Laboratory data

formula	density (experimental) [g/cm³]
CaO (lime)	3.3
ZnS (F-43m, sphalerite, natural, 1.20 wt% Fe)	4.03
Ta0.9Hf0.1C0.5 (P63/mmc, NiAs type)	14.76
KTbO2 (R-3m, α-NaFeO2 type)	5.84
CsZnDyTe3 (calculated from X-ray cell, 153 K)	5.803
TmBr3 (R-3, trigonal)	5.03
NiSbS (P213, ullmannite)	6.65
Ca3Al2Si3O12 (grossularite, printed as specific gravity)	3.594
ZnSnSb2 (F-43m, sphalerite)	5.67
IBr (273 K)	4.415
Ca(UO2)4(AsO4)2(OH)4(H2O)6 (Cmcm, arsenuranylite, calculated from X-ray cell)	4.25
Ag0.855Cd0.145 (85 wt% Ag, 15 wt% Cd contact alloy, average value, 293 K)	10.2